- LiNbO3 (at 633 nm, 3m, r13, clamped (high frequency)): Pockels coefficient (measured) 8.6 pm/V